Experimental results

- Nb (for O, 423 K): diffusion prefactor D0 (experimental) 0.015 cm²/s
- Ce (γ, for Co, 920 to 1000 K): diffusion prefactor D0 (experimental) 0.0016 cm²/s
- SnZn2O4 (spinel, for Zn): diffusion prefactor D0 (experimental) 37 cm²/s
- Fe (γ, for Cr): diffusion prefactor D0 (experimental) 10.8 cm²/s
- Al (for Zn, 613 to 913 K): diffusion prefactor D0 (experimental) 0.2 cm²/s
- Ge (for H): diffusion prefactor D0 (experimental) 0.00272 cm²/s
- Pb (fcc, for Pb, 470 to 573 K): diffusion prefactor D0 (experimental) 0.887 cm²/s
- GaAs (pairs with Q/R = 9300 K, for Ag, 773 to 1373 K): diffusion prefactor D0 (experimental) 0.0004 cm²/s